Reported measurements

formula & method & Debye temperature [K] \\
\hline
PbTe (Fm-3m, powder, rocksalt, diffraction) & experiment & 135.2 \\
Mg2SiO4 (elastic, 700 K) & experiment & 738 \\
HfNbTaTiZr (bcc) & experiment & 212 \\
Yb (effective value at T from lattice heat capacity, calorimetric, 14 K) & experiment & 108.9 \\